Values from experiment

According to lab measurements, Cu (273 to 1273 K) has a linear thermal expansion coefficient of 20 10⁻⁶/K.
According to lab measurements, MgF2 (Irtran-1) has a linear thermal expansion coefficient of 16 10⁻⁶/K.
According to lab measurements, Ir (Fm-3m, fcc, 1273 K) has a linear thermal expansion coefficient of 7.8 10⁻⁶/K.
According to lab measurements, NiAl (mean up to 600 C) has a linear thermal expansion coefficient of 14.5 10⁻⁶/K.
In the laboratory, Mo (fibre) shows a linear thermal expansion coefficient of 5.4 10⁻⁶/K.
According to lab measurements, MoSi2 has a linear thermal expansion coefficient of 8.1 10⁻⁶/K.
In the laboratory, TiSi2 (orthorhombic, 273 to 1273 K) shows a linear thermal expansion coefficient of 10.7 10⁻⁶/K.
According to lab measurements, MgAl2O4 (Fd-3m, spinel, 373 to 1173 K) has a linear thermal expansion coefficient of 8.9 10⁻⁶/K.
In the laboratory, SiC (hexagonal, 298 to 1273 K) shows a linear thermal expansion coefficient of 5 10⁻⁶/K.
According to lab measurements, Mg2SiO4 (ceramic, forsterite) has a linear thermal expansion coefficient of 9.8 10⁻⁶/K.
According to lab measurements, EuSe (300 to 800 K) has a linear thermal expansion coefficient of 18.2 10⁻⁶/K.
According to lab measurements, Os (in the basal plane, 823 K) has a linear thermal expansion coefficient of 5.8 10⁻⁶/K.
In the laboratory, Al2O3 (R-3c, sapphire, in the basal plane, 300 K) shows a linear thermal expansion coefficient of 4.4 10⁻⁶/K.
According to lab measurements, Sm2O3 (B, 298 to 773 K) has a linear thermal expansion coefficient of 9.06 10⁻⁶/K.
According to lab measurements, SiO2 (α-quartz, in the basal plane, 273 to 840 K) has a linear thermal expansion coefficient of 24 10⁻⁶/K.
According to lab measurements, Be (grade I-70A, 298 K) has a linear thermal expansion coefficient of 11.4 10⁻⁶/K.